As measured, CeIn3 (Pm-3m, AuCu3 type) is found to have a Néel temperature of 10.2 K.
As measured, GdCo2B2C (I4/mmm, LuNi2B2C type) is found to have a Néel temperature of 6 K.
As measured, Fe0.5Cu0.5Rh2S4 is found to have a Néel temperature of 140 K.
Mn2N (Pbcn, orthorhombic) was studied experimentally, and its Néel temperature equals 301 K.
Dy3Ga5O12 (Ia-3d, garnet) was studied experimentally, and its Néel temperature equals 0.33 K.
As measured, DyAlO3 is found to have a Néel temperature of 3.4 K.
MnSO4(H2O) was studied experimentally, and its Néel temperature equals 16 K.
As measured, Eu (helical order) is found to have a Néel temperature of 90 K.